Experimental results

formula	mean surface energy (measured) [J/m²]
Ag (solid-vapor surface)	1.14